Experimental results

formula	defect level below the conduction band (experimental) [eV]
Ge (substitutional double acceptor, -/2-, n-type, Arrhenius activation energy, for Ni)	0.299
Ge (deep level of multiply occupiable impurity, for Cu)	0.26
FeSi2 (ceramic, low-temperature semiconducting phase, donor, Fe0.9Co0.1Si2, for Co)	0.013
C (diamond, donor, for P)	0.57
Si (n-type, introduced by TiW sputter deposition, for VO complex (A-centre))	0.174
CdTe (donor on Cd site, for Al)	0.014
Si (for Ag-H complex)	0.09
ZnO (acceptor, Cu on Zn site, ground state, approximate, for Cu)	0.2